Experimental results

compound, source, linear thermal expansion coefficient [10⁻⁶/K]
"Pb5(PO4)3Cl (β, monoclinic apatite, along c, 1123 to 1173 K)", measured, 50.6
"Ir (Fm-3m, fcc, 298 to 1273 K)", measured, 7.9
"Os (along c, 300 K)", measured, 6.17
Al (293 to 473 K), measured, 23.6